Measured properties

Experiment gives SnCl2 (against BaSnO3 at room temperature, sample at liquid nitrogen temperature, for Sn) an isomer shift of 3.88 mm/s.

Experiments find that Sb2O3 (cubic, relative to 121Sb in SnO2, for Sb, 80 K) has an isomer shift of -11.32 mm/s.

Experiment gives IrO2 (191Ir 82 keV line, against 191Pt/Pt source, for Ir, 4.2 K) an isomer shift of -0.269 mm/s.

Experiments find that IrO2 (193Ir 73 keV line, against 193Os/Os source, for Ir, 4.2 K) has an isomer shift of -1.2 mm/s.

Experiment gives CoTiO3 (relative to Fe; Fe probe in CoTiO3, for Fe, 298 K) an isomer shift of 1.07 mm/s.

Experiments find that Fe3O4 (against metallic Fe; Fe2+ B site, for Fe, 77 K) has an isomer shift of 0.94 mm/s.

Experiment gives Se (dilute 197Au impurity in the host lattice, against metallic gold, for Au) an isomer shift of 1.8 mm/s.

Experiments find that Na2TeO3 (vs 125I/Cu source, for Te, 80 K) has an isomer shift of 0.22 mm/s.

Experiment gives KMn0.99Fe0.01F4 (relative to iron metal, for Fe, 1.6 K) an isomer shift of 0.42 mm/s.

Experiment gives SnWO4 (beta, against BaSnO3 at room temperature, for Sn, 77 K) an isomer shift of 3.53 mm/s.

Experiments find that GdBaFe2O5.019 (powder, against alpha-Fe at 300 K; Fe2+ site, charge-ordered state, approximate, for Fe) has an isomer shift of 1 mm/s.

Experiments find that Fe3O4 (spinel, centre shift vs Fe, octahedral Fe2.5+, for Fe, 310 K) has an isomer shift of 0.63 mm/s.

Experiment gives Fe3O4 (Fd-3m, film, spinel, against alpha-Fe at RT; B-site Fe2.5+, surface layers of 100 nm film, for Fe) an isomer shift of 0.65 mm/s.

Experiment gives Eu1.85Ce0.15CuO4 (I4/mmm, ceramic, T', relative to EuF3; sintered 1100 C, argon annealed 885 C, for Eu, 298 K) an isomer shift of 0.787 mm/s.

Experiment gives Fe4N (γ', against α-iron; corner Fe site, for Fe, 298 K) an isomer shift of 0.24 mm/s.

Experiments find that Ca1.5GdCe0.5ZrFe4O12 (garnet, relative to alpha-Fe, octahedral site, for Fe, 298 K) has an isomer shift of 0.422 mm/s.

Experiment gives NpCo2 (Fd-3m, cubic Laves phase, relative to NpO2, for Np, 1.7 K) an isomer shift of -17 mm/s.

Experiment gives Fe2O3 (hematite (α), relative to metallic iron, for Fe, 298 K) an isomer shift of 0.34 mm/s.

Experiments find that Fe3O4 (magnetite, Fe3+ A site, against metallic Fe, for Fe, 130 K) has an isomer shift of 0.36 mm/s.

Experiments find that Fe2O3 (maghemite, relative to Fe metal; 502 kOe component, for Fe, 300 K) has an isomer shift of 0.25 mm/s.

Experiments find that Fe2O3 (hematite, relative to metallic iron at 300 K, for Fe, 300 K) has an isomer shift of 0.36 mm/s.

Experiment gives Ag2SnTe3 (against ZnTe source, for Te) an isomer shift of 0.4 mm/s.

Experiments find that Bi0.5La0.5FeO3 (powder, relative to sodium nitroprusside, for Fe, 298 K) has an isomer shift of 0.598 mm/s.

Experiment gives N2H6FeF5 (powder, relative to metallic iron at 293 K, for Fe, 77 K) an isomer shift of 0.522 mm/s.